{"formula": "CrSi2 (film, rapid thermal processed)", "source": "measured", "temperature slope of the gap [meV/K]": -0.16}
{"formula": "Al2O3 (approximate)", "source": "measured", "temperature slope of the gap [meV/K]": -1}
{"formula": "Si (linear empirical fit to measured gap)", "source": "measured", "temperature slope of the gap [meV/K]": -0.284}
{"formula": "InN (P63mc, wurtzite, above 180 K)", "source": "measured", "temperature slope of the gap [meV/K]": -0.18}